{"formula": "CaV2O4 (Pnma, calcium ferrite type)", "source": "lab-measured", "magnetic order": "antiferromagnetic"}
{"formula": "Mn1.9Cr0.1Sb (below exchange inversion temperature)", "source": "lab-measured", "magnetic order": "antiferromagnetic"}
{"formula": "SmMn2Ge2 (I4/mmm, ThCr2Si2 type, re-entrant below 100 K, antiferromagnetic 100 to 150 K)", "source": "lab-measured", "magnetic order": "ferromagnetic"}
{"formula": "Y1.29Gd0.98Yb0.73Ga0.92Fe4.08O12 (Ia-3d, garnet)", "source": "lab-measured", "magnetic order": "ferrimagnetic"}
{"formula": "Ni0.8Fe0.2H (fcc metal lattice, H in octahedral sites)", "source": "lab-measured", "magnetic order": "ferromagnetic"}
{"formula": "CoF3 (rhombohedral, G-type)", "source": "lab-measured", "magnetic order": "antiferromagnetic"}
{"formula": "NiF2 (canted)", "source": "lab-measured", "magnetic order": "antiferromagnetic"}
{"formula": "La2CuO4 (T (distorted K2NiF4 type))", "source": "lab-measured", "magnetic order": "antiferromagnetic"}
{"formula": "GdBa2Cu3O7 (rare-earth moment ordering, oxygen content near 7)", "source": "lab-measured", "magnetic order": "antiferromagnetic"}
{"formula": "FeO (Fm-3m, NaCl type, real samples are iron-deficient)", "source": "lab-measured", "magnetic order": "antiferromagnetic"}
{"formula": "CeP (Fm-3m, NaCl structure, type-I, fields up to 0.2 T)", "source": "lab-measured", "magnetic order": "antiferromagnetic"}
{"formula": "Fe (γ (fcc), non-collinear spin spiral, cubic precipitates in Cu)", "source": "lab-measured", "magnetic order": "antiferromagnetic"}